Reported measurements

Task: give the experimental result for Si (amorphous, film, hydrogenated a-Si:H, remote PECVD, sqrt(eps2) extrapolation, real-time spectroscopic ellipsometry, 523 K).
Answer: optical gap 1.55 eV